Measured properties

- SiO2 (P6422, β-quartz): density (measured) 2.53 g/cm³
- MnSiO3 (rhodonite, specific gravity of mineral): density (measured) 3.5 g/cm³
- Sb2O3 (senarmontite, 299 K): density (measured) 5.583 g/cm³
- CuCl2(H2O)2 (eriochalcite, orthorhombic): density (measured) 2.51 g/cm³
- NaCl (293 K): density (measured) 2.168 g/cm³
- Mo2C: density (measured) 9.17 g/cm³
- Na0.92K0.04Ca0.02Al1.99Fe0.03Mg0.01Al1.06Si2.94O10(OH)2 (C2/c, paragonite 2M1, from cell volume): density (measured) 2.909 g/cm³
- As (amorphous, 298 K): density (measured) 4.7 g/cm³
- YAl: density (measured) 3.921 g/cm³
- Sn (α (grey tin), 274 K): density (measured) 5.85 g/cm³
- RuO2 (tetragonal, 298 K): density (measured) 7.05 g/cm³
- FeSb2S4 (Pnma, berthierite): density (measured) 4.64 g/cm³
- Zr2Si: density (measured) 5.96 g/cm³
- Na2S2O3(H2O)5 (given as specific gravity): density (measured) 1.73 g/cm³
- Er3Ge1.25S7 (hexagonal): density (measured) 5.784 g/cm³
- FeAs (300 K): density (measured) 7.85 g/cm³
- Na3Mg3Al3Si7O22(OH)2 (C2/m, nyböite, calculated from X-ray cell): density (measured) 3.031 g/cm³
- Fe: density (measured) 7.93 g/cm³
- BN (hexagonal, specific gravity): density (measured) 2.29 g/cm³
- K2S2O6 (trigonal): density (measured) 2.276 g/cm³
- K2Pb(SO4)2 (palmierite): density (measured) 4.33 g/cm³
- RbAl(SeO4)2(H2O)12 (alum, 298 K): density (measured) 2.113 g/cm³
- InCl2 (298 K): density (measured) 3.655 g/cm³
- AgCl (cerargyrite): density (measured) 5.5 g/cm³